Experimental results

Experiment gives Bi2Te3 a melting point of 575 °C.
Experiment gives NbB2 a melting point of 2980 °C.